| composition | effective paramagnetic moment [μB], experimental |
|---|---|
| MnSO4(H2O)5 (triclinic, approximate, for Mn, 147.5 to 294.1 K) | 5.8 |
| NiI2 (R-3m, CdCl2 type, for Ni) | 3.25 |
| Y3Fe62B14 (Im-3m, metastable crystalline phase, above Tc, for Fe) | 4.18 |
| ZnCr2O4 (approximate value, for Cr, 297 to 340 K) | 3.8 |
| Cs2RhF6 (for Rh, 295 K) | 2.01 |
| Ho0.8Y0.2Rh2Si2 (polycrystal, for Ho) | 10.6 |
| Cs2Cr(SO4)2(H2O)2 (violet form, antiferromagnetically coupled Cr pairs, for Cr, 300 K) | 0.88 |
| Er5Co6Sn18 (I41/acd, Sn1-xErxEr4Rh6Sn18 type, for Er) | 8.82 |
| SrRuO3 (polycrystal, for Ru) | 2.8 |
| HoNiSi (Pnma, TiNiSi type, for Ho) | 10.4 |
| Tb(Ni0.6Co0.4)2B2C (for Tb) | 9.3 |
| NpRh2Sn (Pnma, polycrystal, Fe3C type, 8% Np/Rh antisite disorder, as-cast, for Np) | 2.42 |
| (NH4)3FeF6 (for Fe) | 5.9 |
| GdFe2Al10 (Curie behaviour above 50 K, for Gd) | 7.9 |
| NpPt (Cmcm, CrB type, approximate, for Np) | 2.2 |
| YbOs2Zn20 (Fd-3m, CeCr2Al20 type, approximate, high-temperature, for Yb) | 4.5 |
| Cs2RhCl6 (Fm-3m, K2PtCl6 type, for Rh, 78 K) | 1.4 |
| Au0.98Fe0.02 (quenched, fit just above T0, enhanced by superparamagnetic clustering, for Fe) | 3.6 |
| Sr2DyNbO6 (P21/c, ceramic, monoclinic double perovskite, fitted between 50 and 320 K, for Dy) | 10.28 |
| Li3FeF6 (for Fe) | 5.87 |
| K3Mn(CN)6 (for Mn, 300 K) | 3.5 |
| Cs2CoF6 (Cs2SiF6 type, temperature-dependent moment, at 90 K, for Co, 90 K) | 2.46 |
| CoSO4 (for Co) | 5.09 |
| U5Ge3 (P63/mcm, Mn5Si3 type, approximate, for U) | 3.6 |